Values from experiment

According to lab measurements, KFe3(SO4)2(OH)6 (jarosite, against metallic Fe; octahedral Fe3+, for Fe, 298 K) has an isomer shift of 0.4 mm/s.
In the laboratory, TeBr2 (against 125I/Cu, at liquid nitrogen temperature, for Te) shows an isomer shift of 0.3 mm/s.